Values from experiment

NaF (Fm-3m, NaCl type) was studied experimentally, and its electronic permittivity equals 1.74.

KCl (Fm-3m, NaCl type, optical frequency) was studied experimentally, and its electronic permittivity equals 2.19.

As measured, NaCl (from squared refractive index) is found to have an electronic permittivity of 2.385.